As measured, K0.54Sn4.92Bi2.54Se9 (orthorhombic, calculated from X-ray cell) is found to have a density of 6.428 g/cm³.
AlPO4 (berlinite (α-quartz type), 298 K) was studied experimentally, and its density equals 2.618 g/cm³.
As measured, Mg2Al4Si5O18 (ceramic, cordierite, theoretical (pore-free) density, 298 K) is found to have a density of 2.52 g/cm³.
As measured, K2S2O7 (C2/c, monoclinic) is found to have a density of 2.512 g/cm³.
S (Pbcn, S20) was studied experimentally, and its density equals 2.016 g/cm³.
As measured, Kr (solid) is found to have a density of 2.8 g/cm³.
As measured, TaB (Cmcm, CrB type) is found to have a density of 14.28 g/cm³.
As measured, Al (rounded value, 298 K) is found to have a density of 2.7 g/cm³.
Na2CO3 was studied experimentally, and its density equals 2.539 g/cm³.
(NH4)2S2O3 was studied experimentally, and its density equals 1.68 g/cm³.
As measured, Sn (α (grey), 293 K) is found to have a density of 5.75 g/cm³.
Na2SO4 (given as specific gravity) was studied experimentally, and its density equals 2.698 g/cm³.
Mg2SiO4 (γ-spinel) was studied experimentally, and its density equals 3.56 g/cm³.
As measured, ZnCl2 (tetragonal) is found to have a density of 2.907 g/cm³.
YbC2 (I4/mmm, CaC2 type) was studied experimentally, and its density equals 8.097 g/cm³.
As measured, (Fe0.8Mg0.2)2SiO4 (Fd-3m, γ (spinel), 296 K) is found to have a density of 4.599 g/cm³.
As measured, KAl2(AlSi3O10)(OH)2 (C2/c, muscovite) is found to have a density of 2.83 g/cm³.
S (yellow sulfur) was studied experimentally, and its density equals 2.07 g/cm³.
As measured, Ag2Se (cubic) is found to have a density of 8 g/cm³.
As measured, ZrSi0.66As0.34Te (tetragonal) is found to have a density of 6.484 g/cm³.
As measured, Au2O3 (Fdd2) is found to have a density of 11.33 g/cm³.
CdTe (given as specific gravity) was studied experimentally, and its density equals 5.854 g/cm³.
As measured, YBa2Cu3O7 (theoretical density of ideal crystal) is found to have a density of 6.37 g/cm³.
As measured, XeF3Sb2F11 (P-1, calculated from X-ray cell) is found to have a density of 3.98 g/cm³.